Experimental results

When AgHoTe2 (trigonal, CuScS2 type) is measured, the unit cell is a = 4.305 Å, c = 7.01 Å.

Researchers measured (NH4)2H2P2O7 (monoclinic) and found that its unit cell is a = 9.058 Å, b = 11.199 Å, c = 7.764 Å.

Researchers measured ZrSe2 (P-3m1, CdI2 type) and found that its unit cell is a = 3.774 Å.

When HgBa2Ca2Cu3O8 (P4/mmm, Hg-1223) is measured, the unit cell is a = 3.853 Å.

Researchers measured CdSe0.70Te0.30 (P63mc, powder, wurtzite) and found that its unit cell is a = 4.38 Å, c = 7.165 Å.

When YNbTiO6 (priorite, synthetic, Pbnm setting) is measured, the unit cell is a = 5.185 Å, b = 10.96 Å, c = 7.41 Å.

Researchers measured Mn (P4132, βMn, above 727 C) and found that its unit cell is a = 6.315 Å.

Researchers measured MgCl2 (R-3m, CdCl2 type) and found that its unit cell is a = 3.641 Å.

When Ni2Si (P63/mmc, NiAs type) is measured, the unit cell is a = 3.797 Å, c = 4.898 Å.

When Pd5Si (monoclinic) is measured, the unit cell is a = 8.465 Å, b = 7.485 Å, c = 5.555 Å.

When Y2Fe17 (P63/mmc, powder, Th2Ni17 type, not corrected for refraction, 293 K) is measured, the unit cell is a = 8.463 Å, c = 8.306 Å.

Researchers measured PuF6 (orthorhombic Pnma) and found that its unit cell is a = 9.95 Å, b = 9.02 Å.

When Yb3Ga5O12 (Ia-3d, garnet) is measured, the unit cell is a = 12.204 Å.

Researchers measured GePd2 (P-62m, Fe2P type) and found that its unit cell is a = 6.712 Å, c = 3.408 Å.

Researchers measured ZnAl2O4 (Fd-3m, spinel) and found that its unit cell is a = 8.08 Å.

Researchers measured Pb1.26Ba0.74MnFeO5 (powder, orthorhombic Pnma, 298 K) and found that its unit cell is a = 5.791 Å, b = 3.889 Å, c = 21.406 Å.